Values from experiment

Researchers measured Si (approximate, from absorption edge near 1.1 um) and found that its band gap is 1.1 eV.
Researchers measured VO2 (298 K) and found that its band gap is 0.6 eV.
When GaP (0 K value from Varshni fit, 0 K) is measured, the band gap is 2.3 eV.
When AgI (F-43m, sphalerite, direct, 300 K) is measured, the band gap is 2.8 eV.
Researchers measured BaS (Fm-3m, NaCl structure, indirect, X-Gamma, 2 K) and found that its band gap is 3.8 eV.
Researchers measured CdTe (film, MOCVD grown, 298 K) and found that its band gap is 1.5 eV.
Researchers measured SbSBr (Pnma, SbSI type) and found that its band gap is 2.2 eV.
When PbTe (77 K) is measured, the band gap is 0.2 eV.
Researchers measured Ho2SnSe5 and found that its band gap is 1.7 eV.
Researchers measured C (Fd-3m, diamond, approximate value) and found that its band gap is 5.6 eV.
Researchers measured CdSe and found that its band gap is 1.9 eV.
Researchers measured AlSb (F-43m, zincblende) and found that its band gap is 1.6 eV.
When CdO (indirect, thermoreflectance, 100 K) is measured, the band gap is 0.8 eV.
Researchers measured ZnO (0 K) and found that its band gap is 3.4 eV.
When Bi2W2O9 (tetragonal) is measured, the band gap is 2.8 eV.
Researchers measured InSb (direct, extrapolated to 0 K, 0 K) and found that its band gap is 0.2 eV.
When CuInSe2 (film, direct, polycrystalline film, 300 K) is measured, the band gap is 1.0 eV.
When In2O3 (Ia-3, cubic bixbyite, indirect) is measured, the band gap is 2.7 eV.
Researchers measured GaAs (F-43m, sphalerite, at Γ) and found that its band gap is 1.4 eV.
Researchers measured HgS (pigment vermilion) and found that its band gap is 2.0 eV.
When TiO2 (approximate) is measured, the band gap is 3.1 eV.
When Cs2Nb4O11 (powder) is measured, the band gap is 3.7 eV.
Researchers measured ZnS (cubic, bulk, approximate) and found that its band gap is 3.7 eV.
Researchers measured SiO2 (amorphous, approximate value, vitreous silica) and found that its band gap is 9.0 eV.